In the laboratory, Te (along c, 300 K) shows a thermal conductivity of 3.4 W/(m K).
According to lab measurements, Mg2Al4Si5O18 (ceramic, cordierite, sample density 2.53 g/cm3, 1473 K) has a thermal conductivity of 2.2 W/(m K).